Experimental results

composition & method & Schottky defect formation energy [kcal/mol] \\
\hline
LiBr & experiment & 38 \\